Measured properties

- HoNiO3 (P21/c, perovskite, Ni(1) site, for Ni): ordered moment (measured) 1.4 μB
- GdCo12B6 (R-3m, for Gd, 4 K): ordered moment (measured) 6.9 μB
- Pb2Sr2TbCu3O8 (at saturation, nonsuperconducting, for Tb): ordered moment (measured) 9.1 μB
- Dy3Co11B4 (P6/mmm, 1a site, for Dy): ordered moment (measured) 10 μB
- Tb0.75Y0.25Co3B2 (for Tb, 4.6 K): ordered moment (measured) 1.5 μB
- Ca2MnO4 (for Mn, along c): ordered moment (measured) 2 μB
- YbFe6Ge6 (P6/mmm, HfFe6Ge6 type, canted state below spin reorientation, 69 deg from c-axis, for Fe): ordered moment (measured) 1.62 μB
- TbSr2Cu2.69Mo0.31O7 (at saturation, for Tb, along [001]): ordered moment (measured) 7 μB
- TbZn2 (Imma, for Tb, 4.2 K): ordered moment (measured) 8.8 μB
- Ho2Fe14BH3.1 (4g site, R12, for Ho, 20 K): ordered moment (measured) 9.55 μB
- CrAs (Pnma, MnP type, double helix, for Cr): ordered moment (measured) 1.67 μB
- U0.5Th0.5Sb (ferromagnetic state; magnetization gives higher value, for U): ordered moment (measured) 1 μB
- Fe3Al (Fm-3m, DO3, A site, four Fe nearest neighbours, for Fe): ordered moment (measured) 1.46 μB
- BaTbO3 (R-3m, for Tb, 11 K): ordered moment (measured) 6.7 μB
- FePd (P4/mmm, CuAu (L1_0) type, ordered, extrapolated to 0 K, for Pd, 0 K): ordered moment (measured) 0.3 μB
- TbMn2O5 (Mn3+ site, helical order, for Mn, 1.5 K): ordered moment (measured) 3.94 μB
- Fe3Al (ordered superlattice, FeI site, 4 Fe and 4 Al neighbours, for Fe): ordered moment (measured) 1.46 μB
- Mn3Zn0.99N (polycrystal, antiperovskite, M_NTE phase, for Mn, 160 K): ordered moment (measured) 2.73 μB
- ErTiO3 (polycrystal, antiparallel to Er moments, for Ti): ordered moment (measured) 0.64 μB
- SrRu2O6 (for Ru): ordered moment (measured) 1.3 μB
- UTl3 (Pm-3m, AuCu3 type, for U): ordered moment (measured) 1.6 μB
- CrSb (hexagonal, for Cr): ordered moment (measured) 2.7 μB
- Er6Mn23 (Fm-3m, powder, Th6Mn23 type, noncollinear model, for Er, 4.2 K): ordered moment (measured) 7.5 μB
- FeTe (approximate, slightly off-stoichiometric, for Fe): ordered moment (measured) 2 μB